Experimental results

According to lab measurements, ErIr3B2 (ErIr3B2 type) has a unit cell of a = 5.409 Å, b = 9.379 Å, c = 3.101 Å.

According to lab measurements, Na2BiMn2V3O12 (Ia-3d, garnet) has a unit cell of a = 12.648 Å.

According to lab measurements, AgNbO3 (powder, orthorhombic perovskite, 298 K) has a unit cell of a = 15.648 Å, b = 5.552 Å, c = 5.609 Å.

In the laboratory, La0.92Sr0.08Ga0.92Ti0.08O3 (powder, orthorhombic perovskite, Pbnm, 303 K) shows a unit cell of a = 5.528 Å, b = 5.492 Å, c = 7.768 Å.

In the laboratory, PbTiO3 (tetragonal perovskite, 293 K) shows a unit cell of a = 3.905 Å.

According to lab measurements, NH4Cd(PO3OH)(OH) has a unit cell of a = 17.21 Å, b = 5.887 Å, c = 5.111 Å.

According to lab measurements, CaAl4Fe8O19 (hexagonal) has a unit cell of a = 5.83 Å, c = 22.14 Å.

In the laboratory, UO3 (Pm-3m, ReO3 type) shows a unit cell of a = 4.156 Å.

According to lab measurements, TcF6 (cubic, 283 K) has a unit cell of a = 6.16 Å.

According to lab measurements, Ce2O3 (hexagonal) has a unit cell of a = 3.891 Å, c = 6.059 Å.

In the laboratory, CdSO3 shows a unit cell of a = 5.547 Å, b = 12.542 Å, c = 8.499 Å.

According to lab measurements, Rh2CrSn (tetragonally distorted Heusler) has a unit cell of a = 4.093 Å, c = 7.291 Å.

According to lab measurements, CdEr4S7 (Y5S7 type) has a unit cell of a = 12.67 Å.

In the laboratory, CrB (orthorhombic (ξ)) shows a unit cell of c = 2.932 Å.

According to lab measurements, TaSe2 (trigonal prismatic coordination) has a unit cell of a = 3.437 Å.

According to lab measurements, PbSb2O6 (hexagonal) has a unit cell of a = 5.298 Å, c = 5.375 Å.

According to lab measurements, Nb2C (β, hexagonal, probably ε-Fe2N type) has a unit cell of a = 5.407 Å, c = 4.974 Å.

According to lab measurements, BaTe (cubic) has a unit cell of a = 7 Å.

According to lab measurements, GaP has a unit cell of a = 5.5 Å.

According to lab measurements, TlAlF4 (P4/mmm, tP6, 573 K) has a unit cell of a = 3.649 Å, c = 6.414 Å.

According to lab measurements, PdP2 (NiP2 type) has a unit cell of a = 6.207 Å, b = 5.857 Å, c = 5.874 Å.

In the laboratory, NiTi (monoclinic 2H martensite) shows a unit cell of c = 4.622 Å.

According to lab measurements, MnSO4(H2O) (szmikite) has a unit cell of a = 7.766 Å, b = 7.666 Å, c = 7.12 Å.

In the laboratory, AgSmZnP2 (P-3m1) shows a unit cell of a = 4.125 Å, c = 6.692 Å.